Laboratory data

formula	bond length (measured) [Å]
Rb2Be2Si2O7 (Pnn2, mean, for Si-O)	1.59